Laboratory data

Researchers measured Sb2Te3 and found that its melting point is 621 °C.
When EuGa (incongruent) is measured, the melting point is 660 °C.